Measured properties

| compound | superconducting temperature [K], measured |
|---|---|
| Bi2Sr2CaCu2O8 (Bi-2212) | 90 |
| Ca3Co4Sn13 (cP40) | 5.9 |
| Nb3Ge (film, almost stoichiometric) | 22.3 |
| Ti0.94Rh0.06 (cubic) | 2.6 |
| Bi2Sr2CaCu2O8 (ceramic) | 86 |
| Tl0.86Ba1.3La0.7CuO4.60 (polycrystal, tetragonal, as quenched) | 38 |
| KC8 (graphite intercalation compound) | 0.13 |
| TlCa2Ba2Cu3O9 (primitive tetragonal) | 115 |
| RuSr2GdCu2O8 (resistive onset) | 56 |
| FeTe0.5Se0.5 (nominal optimal doping, approximate composition) | 14.5 |
| In0.94Pb0.06 | 3.9 |
| MoC (hexagonal) | 7.1 |
| Nb3In | 9 |
| TiC0.52 | 3.42 |
| SmFeAsO0.8F0.2 | 55 |
| In (transition midpoint, zero field, long-annealed) | 3.4144 |
| Mo0.221Re0.222Ru0.278Pd0.102Pt0.183 (hcp) | 1.64 |
| YBa2Cu3O6.30 (quenched, then annealed at 380 C) | 20 |
| Y2Ba3Cu5O11 (Pmm2, maximum Tc, oxygen content 11-δ) | 92 |
| SrTiO3 (Nb-doped) | 0.7 |
| SN ((SN)x chain polymer) | 0.3 |
| LaSn3 | 6.4 |
| YBa2Cu2.8Sn0.2O6.9 | 80 |
| Ti0.694Zr0.306 (α^m (martensitic hcp), martensitic structure) | 1.22 |
| Tl2Ba1.8Sr0.2CaCu2O8 (onset) | 113 |
| YB6 | 7 |
| Sn (zero magnetic field) | 3.722 |
| LiC2 (graphite intercalation compound) | 1.9 |
| Hg0.8Mn0.2Ba2CuO4.2 | 90 |
| In (zero field) | 3.404 |
| AuIn | 0.6 |
| La | 4.8 |